| composition | reflectance [%], experimental |
|---|---|
| Al (at 5000 nm) | 96 |
| ZnS (F-43m, at 589 nm, sphalerite) | 16.4 |